Values from experiment

Experiments find that Th3Ge2 (P4/mbm, Th3Si2 type) has a unit cell of a = 7.97 Å. Experiment gives Nb0.8W0.2 a unit cell of a = 3.26 Å. Experiment gives CeCo4B4 (P42/nmc, 298 K) a unit cell of c = 7.06 Å. Experiment gives Al2O3 (sapphire) a unit cell of a = 4.75 Å, c = 12.97 Å. Experiment gives Cs0.3V2O5 (P63/m, hexagonal, sub-cell; true c is 7 times larger) a unit cell of c = 3.61 Å. Experiment gives Na3CeSi6O15(H2O)2 (sazhinite-(Ce)) a unit cell of a = 7.5 Å, b = 15.62 Å. Experiment gives Tl2Mo7O22 a unit cell of a = 20.51 Å, b = 5.53 Å, c = 19.46 Å. Experiment gives Sr2FeMoO6 (Fm-3m, double perovskite) a unit cell of a = 7.89 Å. Experiment gives TaN (P6/mmm, CoSn type (B35)) a unit cell of a = 5.18 Å. Experiment gives RhSi (Pm-3m, CsCl type) a unit cell of a = 2.96 Å. Experiment gives RbMnF4 (monoclinic, 298 K) a unit cell of b = 7.77 Å. Experiment gives NaMg2Fe5(OH)6(SO4)7(H2O)33 (R-3, slavikite) a unit cell of a = 12.2 Å, c = 35.13 Å. Experiments find that K2CdSn2S6 (β, monoclinic) has a unit cell of a = 7.52 Å, b = 16.14 Å, c = 10.22 Å. Experiments find that ThS2 (C23) has a unit cell of a = 7.27 Å, b = 4.27 Å, c = 8.62 Å. Experiments find that Gd2CuO4 (tetragonal, oriented secondary phase in epitaxial RBa2Cu3O7 film) has a unit cell of c = 11.85 Å. Experiments find that Li3V2(PO4)3 (monoclinic) has a unit cell of a = 8.61 Å, b = 8.59 Å, c = 12.04 Å.